Reported measurements

formula, source, hyperfine field [T]
"Gd2Fe14B (8j2 site, for Fe, 85 K)", experimental, 39.5
"Fe3O4 (Fd-3m, magnetite, inverse spinel, octahedral B site, Fe2.5+ average, for Fe, 298 K)", experimental, 45.7
"GdCu4Al8 (I4/mmm, ThMn12 type, for Gd)", experimental, 16.6
"Fe2O3 (R-3c, hematite, weakly ferromagnetic phase, for Fe, 295 K)", experimental, 51.8
"Fe3O4 (powder, magnetite, B site, nearly stoichiometric, formed in oxidized basalt, for Fe)", experimental, 45.7
"Fe0.724Mn0.276 (polycrystal, γ, antiferromagnetic phase, unresolved splitting, for Fe, 298 K)", experimental, 2.8
"Fe (dilute impurity in iron host, for Tm)", experimental, 625
"Dy2Co7B3 (Co 2c site, for Co, 4.2 K)", experimental, 14.3
"Sm3Fe5O12 (garnet, octahedral a site, for Fe, 295 K)", experimental, 49.6
"Ni (for Ni, 4.2 K)", experimental, 7.6
"(Fe0.9Ni0.1)4N (Pm-3m, powder, γ' perovskite-type, FeI site, for Fe, 4.2 K)", experimental, 39.6
"Fe2O3 (R-3c, powder, hematite, hematite component in NaOH-treated coal coke, sample M03, for Fe, 298 K)", experimental, 50.98
"Pr2Fe17 (R-3m, Th2Zn17 type, 18h site, second of two inequivalent sextets, for Fe, 85 K)", experimental, 26.3
"MnF2 (total internal field at 19F nucleus, extrapolated to zero applied field, for F, 65.56 K)", experimental, 1.428
"GdCo4B (1a site, for Gd, 4.2 K)", experimental, 6.3
"TmFe4B (2d+2c sites, 1 B neighbour, for Fe, 300 K)", experimental, 17.3
"Fe3O4 (Cc, monoclinic Cc, tetrahedral Fe3+ sites, average of 8, below Verwey transition, for Fe)", experimental, 50.88
"BaFe12O19 (powder, 2b site, for Fe, 298 K)", experimental, 40.1
"Li0.4Zn0.2Fe2.4O4 (spinel, A-site, for Fe, 300 K)", experimental, 49.2
"Ca0.5La0.5FeO2.618 (powder, perovskite, Fe2+, S=1, tetrahedral or pyramidal, for Fe)", experimental, 24.1
"Fe2.91Sn0.09O4 (powder, spinel, octahedral B1 site, 55 nm particles, for Fe, 300 K)", experimental, 45.4
"DyCo2Fe2B (6i2 site, for Fe, 85 K)", experimental, 17.55
"Y2Ru2O7 (for Ru, 4.2 K)", experimental, 12.6
"Nd2Fe11.96Si2.04B (16k1 site, for Fe, 85 K)", experimental, 24.5